Reported measurements

NH4Ag(SCN)2 | experimental | unit cell a = 4.02 Å, b = 23.86 Å, c = 7.23 Å
HfN0.74 (Fm-3m, B1 (NaCl)) | experimental | unit cell a = 4.518 Å
Ag2S (acanthite, monoclinic, 298 K) | experimental | unit cell a = 4.229 Å, b = 6.931 Å, c = 7.862 Å
Cs3C60 (fcc, minority phase in sample) | experimental | unit cell a = 14.802 Å